Reported measurements

By experiment, one obtains for Si (fracture surface energy, in liquid nitrogen, 77 K) a surface energy of 1.8 J/m².

By experiment, one obtains for KCl ((001) face, extrapolated to 0 K, 0 K) a surface energy of 0.25 J/m².